composition	bond length (experimental) [Å]
Cs2PbNb6Cl18 (mean within Nb6 cluster, for Nb-Nb)	2.935
OsTe2 (Pa-3, pyrite type, for Os-Te)	2.65
CaO (for Ca-O)	2.4
AuCl3 (P21/c, bridging Cl, for Au-Cl)	2.34
Zr(OH)2(NO3)2(H2O)4 (for Zr-O)	2.22
CuCl2(H2O)2 (short in-plane bonds, for Cu-Cl)	2.275
Ca8Mg(SiO4)4Cl2 (cubic, six-coordinate Ca(I) site, for Ca-O)	2.365
P3N3F6 (Pnma, cyclic trimer, orthorhombic, molecular crystal, for P-F)	1.52
Fe2SiO4 (Pnma, olivine, first Fe site, two of six bonds, for Fe-O)	2.127
Pd17Se15 (cP64, Pd(3) square site to Se(2), for Pd-Se)	2.44
CdSe0.35Te0.65 (F-43m, zincblende, average, from lattice constant, for Cd-Se/Te)	2.74
Li3NiCoMnO6 (R-3m, α-NaFeO2 type, for Ni-O)	2.03
Nb (for Nb-Nb)	2.85
Po (for Po-Po)	3.359
Li3Fe(MoO4)3 (Pnma, shortest Mo-O, Mo(1)-O(5), for Mo-O)	1.75
Si (approximate value, for Si-Si)	2.35
C (Fd-3m, diamond, for C-C)	1.5
SrCeO3 (Pnma, GdFeO3-type perovskite, mean over the BO6 octahedron, for Ce-O)	2.245
Cr (bcc, for Cr-Cr, 298 K)	2.5
NaOCN (R-3m, for C-O)	1.21
AuCl (bridging Cl, for Au-Cl)	2.36
Sn2OF2 (C2/m, shortest Sn-F, for Sn-F)	2.14
FeSb2 (Pnnm, shorter of two Fe-Sb distances, for Fe-Sb)	2.58
Sr3AlO4F (I4/mcm, Sr(2)-F, for Sr-F)	2.5188
(NH4)3Cr3(NCS)12(NH3)6(H2O)2 (Im-3m, within isothiocyanate group, for N-C)	1.14
V3O5 (P2/c, low-temperature monoclinic, V(11)-O(21), first of three, for V-O, 298 K)	1.9638
ScCl (R-3m, interlayer, for Sc-Sc)	3.22
Gd3Cl6N (average distance, for Gd-Cl)	2.88
Nb (for Nb-Nb, 298 K)	2.858
S2NAlCl4 (second of two S-N distances, corrected for thermal motion, riding model, for S-N)	1.517
Rb4Mo18Se20 (R-3, within Mo(1) triangle, for Mo-Mo)	2.643
Na2CO3 (α, Na on site II, six coplanar O; Na on site I has shorter Na-O, for Na-O)	2.62